Laboratory data

When Zn is measured, the Grüneisen parameter is 2.2.
Researchers measured CaF2 and found that its Grüneisen parameter is 1.7.